ZnSe (300 K) by measurement -> unit cell a = 5.671 Å
NbSi2 (P6222, CrSi2 type) by measurement -> unit cell a = 4.78 Å, c = 6.57 Å
Eu2SiO4 (monoclinic, 298 K) by measurement -> unit cell a = 5.661 Å, b = 7.101 Å, c = 11.518 Å
AgErSe2 (orthorhombic, AgErSe2 type) by measurement -> unit cell a = 4.2 Å, b = 6.84 Å
CoMn2O4 (tetragonally distorted spinel, pseudo-cubic spinel cell, 298 K) by measurement -> unit cell a = 8.157 Å
Be13Mg (cF112) by measurement -> unit cell a = 10.17 Å
Au0.5Rh0.5 (Fm-3m, film, fcc, metastable solid solution, ion-beam mixed multilayers (400 keV Kr+, 77 K)) by measurement -> unit cell a = 3.98 Å
Pr2PbS4 (cubic) by measurement -> unit cell a = 8.675 Å
HAl(UO2)4(PO4)4(H2O)32 (tetragonal) by measurement -> unit cell a = 6.97 Å, c = 26.43 Å
CuZn (Pm-3m, β', B2, phase below 450 °C) by measurement -> unit cell a = 2.94 Å
NaOH (α, anti-TlI type, 297 K) by measurement -> unit cell a = 3.399 Å, b = 11.377 Å, c = 3.399 Å
Ta2C (hexagonal L'3 type) by measurement -> unit cell a = 3.106 Å, c = 4.945 Å
LuFe10.5Si1.5 (I4/mmm, ThMn12 type) by measurement -> unit cell a = 8.371 Å, c = 4.751 Å
Mn3Ir (cubic, paramagnetic state) by measurement -> unit cell a = 3.82 Å
PbFe6(SO4)4(OH)12 (plumbojarosite, natural, 1.2 wt % P2O5) by measurement -> unit cell a = 7.31 Å
Rb2O (Fm-3m, antifluorite) by measurement -> unit cell a = 6.742 Å